Measured properties

formula	refractive index (experimental)
PbCO3 (least principal value)	1.8
LaNbO4 (at 589 nm, least principal value)	2.1
CaMg(CO3)2 (R-3, at 589 nm, dolomite, along c)	1.5
MgCl2(H2O)6 (at 589 nm, greatest principal value)	1.5
TlSi2AlO6 (at 589 nm)	1.6
Sm(BrO3)3(H2O)9 (at 589 nm, least principal value)	1.5
K3Fe(CN)6 (at 589 nm, greatest principal value)	1.6
Fe2O3 (hematite, along c)	2.7
SiO2 (at 589 nm, quartz, anisotropic crystal)	1.5
GaF3 (at 589 nm, only one index listed)	1.5
BaTiO3 (at 546 nm, along c)	2.4
Na3AsO4(H2O)12 (at 589 nm, greatest principal value)	1.5
Si (wavelength not stated; range 1.1-10 um)	3.4
EuCl3(H2O)6 (at 589 nm, middle principal value)	1.6
CaTiSiO5 (C2/c, at 589 nm, sphene (titanite), least principal value)	1.9
Se (at 5300 nm, trigonal, in the basal plane)	2.6